Reported measurements

formula & method & refractive index \\
\hline
Ca(UO2)3(CO3)2O2(H2O)6 (at 589 nm, fontanite, greatest principal value) & experiment & 1.71 \\
CdTe (at 10600 nm) & experiment & 2.69 \\
Be3Al2Si6O18 (at 589 nm, beryl, along c) & experiment & 1.5821 \\
CaMgSi2O6 (at 589 nm, diopside, greatest principal value) & experiment & 1.71 \\
Ge (at 70175 nm) & experiment & 4.0066 \\
CdTe (at 10600 nm) & experiment & 2.64 \\
ZnCO3 (at 589 nm, smithsonite, least principal value) & experiment & 1.62 \\
BeMn(PO4)(OH) (P21/c, at 589 nm, väyrynenite, least principal value) & experiment & 1.638 \\
Na0.25K0.51Mg2.98Ca0.99Fe1.20Al7.25Si27.50O72(H2O)23.12 (at 589 nm, ferrierite, natural sample, analysed composition, middle principal value) & experiment & 1.489 \\
Al4(SO4)(OH)10(H2O)10 (at 589 nm, paraluminite, greatest principal value) & experiment & 1.471 \\
Ca3Al2(SiO4)3 (garnet, red light) & experiment & 1.741 \\
SrLa4(SiO4)3O (P63/m, Nd-doped laser crystal, in the basal plane) & experiment & 1.792 \\
C (diamond, approximate, visible light) & experiment & 2.4 \\
CuInSe2 (film, at 2480 nm, polycrystalline film, 300 K) & experiment & 2.79 \\
K2Cd(CN)4 (at 535 nm) & experiment & 1.425 \\
LaF3 (at 1000 nm, in the basal plane) & experiment & 1.6 \\
K2SO4 (at 589 nm, arcanite, synthetic, middle principal value) & experiment & 1.4947 \\
Ge45Se55 (film, at 2750 nm) & experiment & 2.9 \\
Ge (Fd-3m, at 800 nm, diamond, 300 K) & experiment & 4.68 \\
GaN (P63mc, at 100000 nm, wurtzite) & experiment & 3 \\
(CaO)3Al2O3(CaSO4)3(H2O)31 (at 589 nm, ettringite, in the basal plane) & experiment & 1.464 \\
Ni(NO3)2(H2O)6 (middle principal value) & experiment & 1.55 \\
Mg3(BO3)2 (at 589 nm, kotoite, single value for biaxial crystal) & experiment & 1.653 \\
Al2O3 (at 3000 nm, sapphire, in the basal plane, 298 K) & experiment & 1.71 \\
Ca(UO2)2(PO4)2(H2O)8 (at 589 nm, greatest principal value) & experiment & 1.578 \\
SnO2 (at 589 nm, cassiterite, anisotropic crystal) & experiment & 2 \\
Ca4Al2(OH)14(H2O)6 (P21, at 589 nm, hydrocalumite, greatest principal value) & experiment & 1.557 \\
CaSiO3 (P-1, at 589 nm, wollastonite, greatest principal value) & experiment & 1.632 \\
MgO (at 5350 nm, cubic) & experiment & 1.624 \\
AgF (extrapolated to infinite wavelength) & experiment & 1.73 \\
(NH4)2Ni(SO4)2(H2O)6 (P21/c, at 589 nm, monoclinic, H4_4, middle principal value) & experiment & 1.5007 \\
GeO (amorphous) & experiment & 1.78 \\